Experimental results

Experiments find that Al (0 K) has a shear modulus of 30.5 GPa.
Experiments find that Mg0.94Fe0.06SiO3 (Pbca, orthorhombic pyroxene, isotropic average, 298 K) has a shear modulus of 73.9 GPa.
Experiments find that FeO (cubic, isotropic average from single-crystal constants, nonstoichiometric wüstite, zero-pressure value of linear fit) has a shear modulus of 46.8 GPa.
Experiments find that Bi (cast) has a shear modulus of 12 GPa.